Laboratory data

In the laboratory, Zn (standard enthalpy of atomisation from the element's standard state, not 0 K energy) shows a cohesive energy of 130 kJ/mol.
In the laboratory, Ba (atomisation enthalpy from standard state) shows a cohesive energy of 178 kJ/mol.
In the laboratory, Al (atomisation enthalpy at 25 C, 298 K) shows a cohesive energy of 330 kJ/mol.
According to lab measurements, Pu (enthalpy of atomization) has a cohesive energy of 352 kJ/mol.
According to lab measurements, Mn (sublimation energy at 298 K, 298 K) has a cohesive energy of 281 kJ/mol.
In the laboratory, Cd (enthalpy of atomisation at 298.15 K, 298 K) shows a cohesive energy of 112 kJ/mol.
In the laboratory, In (enthalpy of atomisation at 298 K, 298 K) shows a cohesive energy of 238 kJ/mol.
According to lab measurements, Mo (standard atomisation enthalpy) has a cohesive energy of 651 kJ/mol.
According to lab measurements, Ho (hexagonal close-packed, sublimation enthalpy, 298 K) has a cohesive energy of 296 kJ/mol.
According to lab measurements, Tl has a cohesive energy of 180 kJ/mol.
According to lab measurements, Mg (standard enthalpy of atomisation at 298.15 K, 298 K) has a cohesive energy of 148 kJ/mol.
In the laboratory, Th (enthalpy of atomisation at 298 K, 298 K) shows a cohesive energy of 602 kJ/mol.
In the laboratory, Np (atomisation enthalpy) shows a cohesive energy of 465 kJ/mol.
According to lab measurements, Ir (enthalpy of atomization at 298 K, 298 K) has a cohesive energy of 690 kJ/mol.
In the laboratory, Mn (enthalpy of atomisation at 25 C, 298 K) shows a cohesive energy of 285 kJ/mol.
In the laboratory, Eu (sublimation enthalpy to monatomic gas at 298 K, 298 K) shows a cohesive energy of 175 kJ/mol.